- RuEuCeSr2Cu2O10 (ceramic, Ru-1222, Ru contribution after subtracting Nb analogue, at 10 kOe): Curie-Weiss temperature (lab-measured) 146 K
- Fe2(SO4)3: Curie-Weiss temperature (lab-measured) -73 K
- CoMn2O4: Curie-Weiss temperature (lab-measured) -730 K
- MnYb2Se4 (Fd-3m, spinel): Curie-Weiss temperature (lab-measured) -22 K
- Co(NH4)2(SO4)2(H2O)6 (K3 magnetic axis, Curie-Weiss law down to 0.25 K, along K3): Curie-Weiss temperature (lab-measured) 0.05 K
- LaBaMn0.5Ni0.5O4 (powder, K2NiF4 type, Curie-Weiss fit above 600 K): Curie-Weiss temperature (lab-measured) -140 K
- DyBe13 (fit above 9 K): Curie-Weiss temperature (lab-measured) 1 K
- MnSO4(H2O)4 (Curie-Weiss fit to paramagnetic susceptibility): Curie-Weiss temperature (lab-measured) -0 K
- EuPdSb (Pnma, TiNiSi type): Curie-Weiss temperature (lab-measured) -35 K
- AlFeF5(H2O)7 (fit 3.0-80 K): Curie-Weiss temperature (lab-measured) -2.6 K
- Ca2MnO3.75F0.25 (I4/mmm, K2NiF4 type): Curie-Weiss temperature (lab-measured) -150 K
- NiO (Fm-3m, NaCl type): Curie-Weiss temperature (lab-measured) -1300 K
- CuBrBa2Nb3O10 (P4/mmm): Curie-Weiss temperature (lab-measured) 15 K
- GdAuGa (Pnma, TiNiSi type): Curie-Weiss temperature (lab-measured) -8.5 K
- GdNiAl: Curie-Weiss temperature (lab-measured) 62 K
- MnF2 (body-centred tetragonal magnetic ion lattice): Curie-Weiss temperature (lab-measured) -82 K
- Ni (Curie-Weiss fit 740-970 K): Curie-Weiss temperature (lab-measured) 654 K
- Ho0.95Y0.05Rh2Si2 (Curie-Weiss fit above 50 K, along [100]): Curie-Weiss temperature (lab-measured) -5.4 K
- Er (along a): Curie-Weiss temperature (lab-measured) 32 K
- ErCu4Al (P6/mmm, CaCu5 type): Curie-Weiss temperature (lab-measured) 4.6 K
- Na7H4Mn(IO6)3(H2O)17 (Pbcn, from susceptibility at 276-313 K): Curie-Weiss temperature (lab-measured) -21 K
- CoO (NaCl structure): Curie-Weiss temperature (lab-measured) -330 K
- FeF3 (amorphous, vapour-deposited): Curie-Weiss temperature (lab-measured) -486 K
- Ce3Bi4Pt3 (Curie-Weiss fit above about 100 K): Curie-Weiss temperature (lab-measured) -125 K